Experimental results

formula	transverse speed of sound (lab-measured) [km/s]
Gd	1.7
Al2SiO5 (andalusite, Reuss average from single-crystal constants)	5.572